Measured properties

formula, source, unit cell
"AgTaS3 (orthorhombic, layered)", experimental, "a = 3.376 Å, b = 14.061 Å, c = 7.749 Å"
"Nb3Sb (Pm-3n, A15)", experimental, a = 5.26 Å